| formula | static permittivity, measured |
|---|---|
| YIn0.7Fe0.3O3 (hexagonal, relaxor composition, 298 K) | 1000 |
| AlN (P63mc, film, wurtzite, c-textured sputtered film, along c) | 10 |
| Ca3CuNb2O9 (ceramic, at microwave frequency) | 27 |
| SrSO4 (celestine, principal axis 3) | 8.3 |
| LiNbO3 (R3c, Z-cut transducer plate, along c) | 29 |
| CaSiO3 (wollastonite) | 6.2 |
| Li2.12Mg3ZrO6 (ceramic, at microwave frequency, nominal composition with excess Li) | 12.8 |
| Ba2NaNb5O15 (along y, 303 K) | 242 |